- CdSe (wurtzite, deep donor, Fe2+ (3d6) on Cd site, for Fe, 80 to 300 K): defect level above the valence band (measured) 0.63 eV
- ZnS (Cr2+/Cr+ charge transition, Franck-Condon energy given separately, for Cr): defect level above the valence band (measured) 2.41 eV
- GaAs (acceptor, complex center, for Ge): defect level above the valence band (measured) 0.08 eV
- Ge (acceptor -/0, substitutional, for Fe): defect level above the valence band (measured) 0.345 eV
- InP (acceptor, neutral Mn2+(d5)+hole, for Mn): defect level above the valence band (measured) 0.22004 eV
- Si (acceptor, for B): defect level above the valence band (measured) 0.046 eV
- GaP (acceptor, Ga site, for Co): defect level above the valence band (measured) 0.41 eV
- KNbO3 (Fe2+/Fe3+ level, thermal ionization energy, for Fe): defect level above the valence band (measured) 2.3 eV
- Si (labelled A (hole trap), implanted impurity, for Zn): defect level above the valence band (measured) 0.28 eV
- Si (for vacancy-Sn complex): defect level above the valence band (measured) 0.35 eV
- Ge (acceptor, for Zn, 300 K): defect level above the valence band (measured) 0.03 eV
- Si (p-type, electron-irradiated, tentative assignment, for interstitial carbon-substitutional carbon pair): defect level above the valence band (measured) 0.12 eV
- GaAs (bulk p-type, extrapolated to 0 K, for Cr, 0 K): defect level above the valence band (measured) 0.69 eV
- Si (for Ag-H complex): defect level above the valence band (measured) 0.38 eV
- Si (donor, for Cu-Cu pair): defect level above the valence band (measured) 0.09 eV
- Si (double donor, +/++, for Ti): defect level above the valence band (measured) 0.28 eV